Values from experiment

By experiment, one obtains for Al (Fm-3m, fcc, for Al) an activation energy of diffusion of 1.4 eV.
Measurements on Si (approximate, rounded value, for Si) yield an activation energy of diffusion of 4.8 eV.